Reported measurements

| compound | superconducting temperature [K], experimental |
|---|---|
| La1.85Sr0.15Cu0.995Zn0.005O4 (powder) | 31.9 |
| SrTiO3 (perovskite, reduced, oxygen-deficient; depends on carrier concentration) | 0.28 |
| CaC6 (onset) | 11.6 |
| RhZr2 | 10.8 |
| YBa2Cu3O6.93 (oxygen deficiency approximately 0.07) | 92 |
| Hg (α (rhombohedral)) | 4.153 |
| TlBa2Ca2Cu3O9 | 115 |
| V3Ni (Pm-3n, A15) | 0.3 |